{"formula": "PrB6 (Pm-3m, CaB6 type, for Pr-B)", "source": "experimental", "bond length [Å]": 3.047}
{"formula": "CeNi5Sn (P63/mmc, for Ni-Ni)", "source": "experimental", "bond length [Å]": 2.42}
{"formula": "CoAs (MnP type, for Co-As)", "source": "experimental", "bond length [Å]": 2.42}
{"formula": "MgI2 (CdX2 type (layered), for Mg-I)", "source": "experimental", "bond length [Å]": 2.918}
{"formula": "LiI (for Li-I)", "source": "experimental", "bond length [Å]": 3.026}
{"formula": "TiO2 (P42/mnm, ceramic, rutile, average over the octahedron's bonds, for Ti-O)", "source": "experimental", "bond length [Å]": 1.9601}
{"formula": "GaSb (F-43m, zincblende, derived from lattice constant, for Ga-Sb, 291 K)", "source": "experimental", "bond length [Å]": 2.639}
{"formula": "Ar (fcc, for Ar-Ar)", "source": "experimental", "bond length [Å]": 3.755}